HgBa2Ca2Cu3O8.37 (Hg-1223, tetragonal, optimum oxygen doping) by measurement -> unit cell a = 3.85 Å
Mn7(SiO4)3(OH)2 (leucophoenicite, a-unique monoclinic setting, alpha 103.93 deg) by measurement -> unit cell a = 4.826 Å, b = 10.842 Å, c = 11.324 Å
(NH4)Fe3(OH)6(SO4)2 (R-3m, ammoniojarosite) by measurement -> unit cell a = 7.325 Å, c = 17.374 Å
SrFe12O19 by measurement -> unit cell a = 5.87 Å, c = 23 Å
CuInTe2 (I-42d, chalcopyrite) by measurement -> unit cell a = 6.205 Å, c = 12.363 Å
Cs3GaAs2 by measurement -> unit cell a = 11.371 Å, b = 8.857 Å, c = 19.46 Å
Sm3B3N6 (trigonal) by measurement -> unit cell c = 6.849 Å
TlAsS2 (lorandite, monoclinic cell setting with beta 127°45') by measurement -> unit cell a = 15.023 Å, b = 11.315 Å, c = 6.102 Å
Cs2TmCl5 (powder, Cs2DyCl5 type) by measurement -> unit cell a = 15.177 Å, b = 9.481 Å, c = 7.418 Å
InOBr (FeOCl type) by measurement -> unit cell a = 4.049 Å, b = 3.611 Å, c = 8.649 Å
Si3N4 (P63/m, β) by measurement -> unit cell a = 7.604 Å, c = 2.908 Å
Th6Mg23 (Fm-3m, Th6Mn23 type) by measurement -> unit cell a = 14.27 Å
BiNiO3 (triclinic) by measurement -> unit cell a = 5.385 Å, b = 5.65 Å, c = 7.708 Å
Hg2ClO (terlinguaite) by measurement -> unit cell a = 19.53 Å, b = 5.92 Å, c = 9.48 Å
MnNb2O6 (columbite) by measurement -> unit cell a = 14.424 Å, b = 5.761 Å, c = 5.084 Å
ZrBr4 (cubic) by measurement -> unit cell a = 10.95 Å
AlB12 (P41212, α) by measurement -> unit cell a = 10.16 Å, c = 14.28 Å
Ni3Sn (P63/mmc, Mg3Cd type, LT, annealed at 700 °C, in Ni-P-Sn multiphase sample) by measurement -> unit cell a = 5.296 Å
Cd by measurement -> unit cell a = 2.97 Å
Al2SiO5 (sillimanite) by measurement -> unit cell a = 7.486 Å, b = 7.675 Å, c = 5.772 Å
Zr0.76Y0.48O2.24 (cubic) by measurement -> unit cell a = 5.177 Å
PtCd (P4/mmm, L1_0) by measurement -> unit cell a = 4.184 Å, c = 3.816 Å
YBa2Cu3O6.91 (orthorhombic, 298 K) by measurement -> unit cell a = 3.812 Å, b = 3.884 Å, c = 11.683 Å
RbBr (Fm-3m, NaCl structure, 293 K) by measurement -> unit cell a = 6.891 Å